Ca2Mg5Si8O22(OH)2 (tremolite) was studied experimentally, and its unit cell equals a = 9.78 Å, c = 5.26 Å.